Laboratory data

When Ti3Co20B6 (at 1.8 T, 4.2 K) is measured, the saturation moment per atom is 0.469 μB. When Fe3O4 (Fd-3m, spinel, from saturation magnetisation) is measured, the saturation moment per atom is 0.6 μB. Researchers measured Co and found that its saturation moment per atom is 1.67 μB. Researchers measured Co (hexagonal) and found that its saturation moment per atom is 1.73 μB. Researchers measured Fe75P6B19 (amorphous) and found that its saturation moment per atom is 1.48 μB. When PrCo12B6 (R-3m, SrNi12B6 type, 4.2 K) is measured, the saturation moment per atom is 0.442 μB. When Fe (extrapolated to 0 K) is measured, the saturation moment per atom is 2.219 μB. Researchers measured Mn3O4 and found that its saturation moment per atom is 0.264 μB. Researchers measured Ni3Pt (Pm-3m, Cu3Au type (L1_2), ordered, annealed, ordered; extrapolated to 0 K) and found that its saturation moment per atom is 0.38 μB. When Mn3.84Cr0.16N0.96 (powder, perovskite type) is measured, the saturation moment per atom is 0.214 μB. When Co (α) is measured, the saturation moment per atom is 1.71 μB. Researchers measured Li0.5Fe1.5GaO4 (quenched from 900 °C, 78 K) and found that its saturation moment per atom is 0.343 μB. Researchers measured Er3Fe5O12 (Ia-3d, garnet, 0 K) and found that its saturation moment per atom is 0.58 μB. When Nd3Co10Ni3B2 is measured, the saturation moment per atom is 0.967 μB. Researchers measured Y2.98Fe4.68Si0.34O12 (Ia-3d, garnet, extrapolated to infinite field and 0 K, 0 K) and found that its saturation moment per atom is 0.173 μB. When Fe53Pd27Si12B8 (amorphous, total moment divided by Fe atoms, 4.2 K) is measured, the saturation moment per atom is 1.16 μB. When Nd(Co0.78Fe0.22)9Si2 (I41/amd) is measured, the saturation moment per atom is 1.11 μB. When Ni0.983Cr0.017 is measured, the saturation moment per atom is 0.53 μB. Researchers measured Co1.1Mn1.9O4 (spinel, canted moments) and found that its saturation moment per atom is 0.071 μB. Researchers measured SmFe11Ti (I4/mmm, ThMn12 type, 293 K) and found that its saturation moment per atom is 1.306 μB. When TlCrS2 (powder, 3 K) is measured, the saturation moment per atom is 0.497 μB. Researchers measured NdMn2Ge2 (I4/mmm, powder, ThCr2Si2 type, at 20 kOe, 4.2 K) and found that its saturation moment per atom is 1.2 μB. Researchers measured Tm (at ~0 K, along c) and found that its saturation moment per atom is 7.14 μB. When HoMn2 (Fd-3m, C15, extrapolated to infinite field, 4.2 K) is measured, the saturation moment per atom is 2.13 μB. Researchers measured SmFe10SiC0.5 (I41/amd, powder, BaCd11 type, 300 K) and found that its saturation moment per atom is 0.888 μB. Researchers measured Co2B (I4/mcm, Al2Cu type) and found that its saturation moment per atom is 0.507 μB. Researchers measured Ho (P63/mmc, hcp, 0 K) and found that its saturation moment per atom is 10.34 μB. When EuSe (Fm-3m, NaCl type, ferromagnetic state in applied field, 0 K) is measured, the saturation moment per atom is 3.35 μB. Researchers measured Gd3Fe5O12 (Ia-3d, garnet, 0 K) and found that its saturation moment per atom is 0.75 μB. When Fe4N is measured, the saturation moment per atom is 1.8 μB. When USSe (Pnma, PbCl2 type) is measured, the saturation moment per atom is 0.333 μB. Researchers measured RuMnGa (F-43m, C1_b half-Heusler) and found that its saturation moment per atom is 0.1 μB.